compound	Curie temperature (experimental) [K]
Ga0.7Fe1.3O3 (Pna21, orthorhombic, approximate)	300
La0.95K0.05MnO3 (made by pyrophoric method)	264
FeCr2S4 (Fd-3m, spinel)	185
Y3Fe5O12	550
YTiO3 (Pnma, distorted perovskite, GdFeO3-type)	30
MnNiSi0.8Ge0.2	560
La0.8Ca0.2MnO3 (18O-substituted sample, unspecified oxygen excess y)	186
Fe5GeTe2 (28 nm thick)	310
La0.6Y0.07Ca0.33MnO3 (polycrystal, perovskite, coincides with insulator-metal transition)	160
Gd0.42Dy0.58 (apparent)	203
Mn5Ge3 (film, hexagonal)	297
Fe3Ge (hexagonal)	655